Laboratory data

Experiments find that KBr has a microindentation hardness of 7.4 kgf/mm².
Experiment gives UO2 (uraninite, natural mineral, mean value) a microindentation hardness of 808 kgf/mm².